CaMg(CO3)2 (R-3, dolomite, ordered, untreated) by measurement -> unit cell a = 4.8 Å, c = 16.01 Å
XeF6 (Fm-3c, IV, cubic, 193 K) by measurement -> unit cell a = 25.06 Å
ZnFe2O4 (Fd-3m, spinel) by measurement -> unit cell a = 8.47 Å
Sn (semiconducting form of tin, 293 K) by measurement -> unit cell a = 6.49 Å
LiMgP (filled zincblende) by measurement -> unit cell a = 6.02 Å
Gd3Fe5O12 (Ia-3d, powder, garnet, glycine/nitrate ratio 0.5) by measurement -> unit cell a = 12.47 Å
V45Ni40Si15 (R-3, R-phase, approximate composition, hexagonal axes) by measurement -> unit cell a = 10.82 Å, c = 19.1 Å
NdGaO3 (GdFeO3-type orthorhombic perovskite, 298 K) by measurement -> unit cell a = 5.43 Å, b = 5.5 Å, c = 7.71 Å
UP0.63Se0.37 by measurement -> unit cell a = 5.64 Å
Fe3O4 (Fd-3m, inverse spinel) by measurement -> unit cell a = 8.37 Å
CdAl2Se4 (Fd-3m, spinel, high-pressure phase, made at 4.5 GPa and 400 C) by measurement -> unit cell a = 10.77 Å
Ti2InN (211 MAX phase) by measurement -> unit cell a = 3.07 Å, c = 13.97 Å
(CeO2)0.95(Sm2O3)0.05 (Fm-3m, fluorite) by measurement -> unit cell a = 5.42 Å
K3CoF6 (Fm-3m, cubic) by measurement -> unit cell a = 8.55 Å
YSi2 (alpha-GdSi2 type) by measurement -> unit cell a = 4.05 Å, b = 3.95 Å, c = 13.36 Å
Tl0.8Co3FeSb12 (Im-3, skutterudite) by measurement -> unit cell a = 9.11 Å